Experiment gives Cu0.7Zn0.3 (polycrystal, brass, nominal 30% Zn, 293 K) a Young's modulus of 101 GPa.
Experiments find that SiC (film, nanobeam, from linear part of load-deflection curve) has a Young's modulus of 400 GPa.
Experiments find that C (graphite, approximate value, along a) has a Young's modulus of 1000 GPa.
Experiments find that CaF2 (Fm-3m, fluorite, along [110]) has a Young's modulus of 98.851 GPa.
Experiment gives Fe (α) a Young's modulus of 197 GPa.
Experiments find that C (cubic, 298 K) has a Young's modulus of 1139.4 GPa.
Experiments find that TiB2 (ceramic, hot-pressed) has a Young's modulus of 529.56 GPa.
Experiment gives Ni (293 K) a Young's modulus of 219 GPa.
Experiment gives Cu (polycrystal, coarse-grained, 298 K) a Young's modulus of 124 GPa.
Experiments find that AlN (ceramic, 200 W/m/K grade substrate) has a Young's modulus of 310 GPa.
Experiments find that SiC (ceramic, α (mainly 6H), pressureless sintered with B, residual graphite, density 3.163 g/cm3) has a Young's modulus of 423 GPa.
Experiments find that Si3N4 has a Young's modulus of 307 GPa.
Experiment gives Mo (fiber) a Young's modulus of 290 GPa.
Experiments find that Ti (polycrystal, unalloyed titanium, 298 K) has a Young's modulus of 105.91 GPa.
Experiment gives CsCl (polycrystal, cubic, polycrystalline average calculated from single-crystal elastic data, 293 K) a Young's modulus of 25 GPa.
Experiment gives Si (nominal value, 300 K) a Young's modulus of 160 GPa.